Measured properties

- CuGaSe2 (I-42d, chalcopyrite, 298 K): band gap (lab-measured) 1.7 eV
- Pb0.90Eu0.10Se0.096Te0.904 (film, at low temperatures): band gap (lab-measured) 0.5 eV
- Cu2ZnSnSe4 (I-4, kesterite): band gap (lab-measured) 1.0 eV
- SrO: band gap (lab-measured) 5.8 eV